Laboratory data

formula & method & band gap [eV] \\
\hline
Pb0.996Eu0.004Te (interband magnetoabsorption, 1.8 K) & experiment & 0.21 \\